Values from experiment

## K3Sb (P63/mmc, Na3As type)
Measured results
density: 2.35 g/cm³

## TeO3
Measured results
density: 5.07 g/cm³

## Na0.66Mg2.6Si4O10F2 (powder, synthetic fluorine hectorite)
Measured results
density: 2.5 g/cm³

## WB (I41/amd, α)
Measured results
density: 15.744 g/cm³

## Fe2O3 (R-3c, hematite)
Measured results
density: 5.3 g/cm³

## In (I4/mmm, tetragonal)
Measured results
density: 7.29 g/cm³

## Si (solid at melting point, 1687 K)
Measured results
density: 2.31 g/cm³

## Zr(BH4)4
Measured results
density: 1.13 g/cm³

## PrFeO3 (Pnma, X-ray density)
Measured results
density: 6.82 g/cm³

## FeIn2S4 (indite)
Measured results
density: 4.59 g/cm³

## NbI4 (Cmc21, α, X-ray density)
Measured results
density: 5.64 g/cm³

## TbB66 (cubic, theoretical density)
Measured results
density: 2.7 g/cm³

## Bi0.9Yb0.1FeO3 (ceramic, X-ray density, nominal composition, minor impurity phases present)
Measured results
density: 8.3 g/cm³

## Rb (Im-3m, bcc (A2), 90 K)
Measured results
density: 1.587 g/cm³

## Cr (293 K)
Measured results
density: 7.18 g/cm³

## Ta2C (hexagonal, 298 K)
Measured results
density: 15.1 g/cm³

## NaAlSi2O6(H2O) (analcite, natural sample)
Measured results
density: 2.252 g/cm³

## Na82.5Ca33K16.5(Si99Al99O396)(SO4)33(H2O)6 (fantappièite, calculated from X-ray cell, 100 K)
Measured results
density: 2.471 g/cm³

## Ti2O3
Measured results
density: 4.6 g/cm³

## As4S5 (P21/m, uzonite, from X-ray cell)
Measured results
density: 3.41 g/cm³

## Fe3Al2Si3O12 (Ia-3d, almandine garnet, from specific gravity)
Measured results
density: 4.32 g/cm³

## TiSi (orthorhombic)
Measured results
density: 4.21 g/cm³

## AmO2
Measured results
density: 11.7 g/cm³

## Mg(NO3)2(H2O)6 (P21/c, calculated from unit cell)
Measured results
density: 1.643 g/cm³

## RbCr(SO4)2(H2O)12 (Pa-3, alum)
Measured results
density: 1.95 g/cm³

## MgF2 (at 273 or 293 K)
Measured results
density: 3.18 g/cm³

## Pr6O11 (298 K)
Measured results
density: 6.9 g/cm³

## Pb10(GeO4)3(SO4)3F2 (hexagonal, directly measured)
Measured results
density: 7.17 g/cm³

## CuI (F-43m, zincblende)
Measured results
density: 5.667 g/cm³

## PbTlCuAs2S5 (P-1, wallisite, calculated from X-ray cell)
Measured results
density: 5.71 g/cm³

## K4MnCl6 (chloromanganokalite)
Measured results
density: 2.31 g/cm³

## (NH4)2Mg3H4(PO4)4(H2O)8 (P-1, hannayite)
Measured results
density: 2.03 g/cm³